Reported measurements

Researchers measured TlIO3 (at 1064 nm, d32, relative to LiIO3 d33) and found that its second-harmonic coefficient is 3.98 pm/V.

When Ba2NaNb5O15 (at 1064.2 nm, chi(2)zyy, equal to 2 d32) is measured, the second-harmonic coefficient is -29.1 pm/V.

When BaB2O4 (at 1064 nm, d211) is measured, the second-harmonic coefficient is 2.3 pm/V.